Laboratory data

composition	heat of fusion (measured) [kJ/mol]
KHF2	6.568
Tl (β)	4.2
Eu (Im-3m, bcc)	9.2
Te	17.6
Bi	11.09
Ca	8.5
H2O (ice)	5.919
Dy	10.782
Na2B2O4	67
S (monoclinic)	1.718
Bi	10.88
Na2Ti3O7	155.23
Al	10.67
NaIO3	23.7
FeCl2 (R-3m)	43
Pr (β)	6.904
Ni	17.4
Li2CO3	45
TiO2 (P42/mnm, rutile)	66.94
Li	2.89
CO (I)	0.837
Co (Fm-3m, fcc)	16.19
N2 (high-temperature form)	0.721
SbF3	21.4